Measured properties

Nd2S3 (I-43d, γ, Th3P4-defect structure) was studied experimentally, and its unit cell equals a = 8.527 Å. As measured, K20Ga6As12.66 (hexagonal) is found to have a unit cell of a = 16.78 Å, c = 5.245 Å. Fe2TiO5 (monoclinic pseudobrookite, monoclinic C2 cell) was studied experimentally, and its unit cell equals a = 22.23 Å, b = 3.73 Å, c = 9.8 Å. As measured, GaPO4 (powder, low-cristobalite, 298 K) is found to have a unit cell of a = 6.988 Å, b = 6.962 Å, c = 6.877 Å. Fe2O3 (maghemite (γ, cubic)) was studied experimentally, and its unit cell equals a = 8.337 Å. AgFe2S3 (argentopyrite, orthorhombic) was studied experimentally, and its unit cell equals a = 6.64 Å, b = 11.47 Å, c = 6.45 Å. As measured, PuAl (bcc) is found to have a unit cell of a = 10.769 Å. Na2Cu(CO3)2 (powder, juangodoyite) was studied experimentally, and its unit cell equals a = 6.171 Å, b = 8.171 Å.